Laboratory data

## (PbMg0.3333Nb0.6667O3)0.67(PbTiO3)0.33 (multidomain, poled)
Measured results
piezoelectric coefficient d15: 146 pC/N

## CdSe (hexagonal, 298 K)
Measured results
piezoelectric coefficient d15: -10.51 pC/N

## ZnO (wurtzite)
Measured results
piezoelectric coefficient d15: -11.34 pC/N

## BaTiO3 (ceramic, poled, derived from measured e and cE)
Measured results
piezoelectric coefficient d15: 270.4 pC/N

## Na0.5K0.5NbO3
Measured results
piezoelectric coefficient d15: 306 pC/N

## ZnO (hexagonal 6mm)
Measured results
piezoelectric coefficient d15: -11.34 pC/N

## ZnO (hexagonal)
Measured results
piezoelectric coefficient d15: -11.34 pC/N

## AlN (film)
Measured results
piezoelectric coefficient d15: -4.1 pC/N

## LiNbO3
Measured results
piezoelectric coefficient d15: 69.2 pC/N

## (Pb0.85Nd0.10)(Ti0.99Mn0.01)O3 (ceramic, perovskite, poled, 298 K)
Measured results
piezoelectric coefficient d15: 79.5 pC/N

## KNbO3 (orthorhombic)
Measured results
piezoelectric coefficient d15: 215 pC/N

## PbTiO3 (tetragonal (4mm))
Measured results
piezoelectric coefficient d15: 62 pC/N

## ZnO (hexagonal)
Measured results
piezoelectric coefficient d15: -8.3 pC/N